composition, source, density [g/cm³]
Al8C3N4, experimental, 3.05
"SiO2 (α-tridymite (high-temperature, hexagonal), at the transition temperature)", experimental, 2.228
Co(CNS)2, experimental, 1.955
"NiSO4(H2O)6 (tetragonal, 298 K)", experimental, 2.07